Measurements on CuFe2O4 (spinel, slow cooled, 298 K) yield a saturation magnetisation of 0.17 T.

Measurements on FeCo (Permendur, nominal 50% Co 50% Fe, 293 K) yield a saturation magnetisation of 2.5 T.

Measurements on Li0.5Fe1.5O4 (spinel, 0 K) yield a saturation magnetisation of 0.42 T.

By experiment, one obtains for Fe0.923Si0.077 (non-oriented sheet) a saturation magnetisation of 2 T.

Measurements on Fe4N (film, γ', 5 nm polycrystalline film on Si(100), 5 K) yield a saturation magnetisation of 1.4 T.

By experiment, one obtains for Fe78Ni8B14 (amorphous, metallic glass, 298 K) a saturation magnetisation of 1.6 T.

Measurements on MgFe2O4 (Fd-3m, spinel, partly inverse, about 10% Mg tetrahedral, 0 K) yield a saturation magnetisation of 0.18 T.

Measurements on Pr1Gd2Ga0.5Fe4.5O12 (garnet, 298 K) yield a saturation magnetisation of 0.015 T.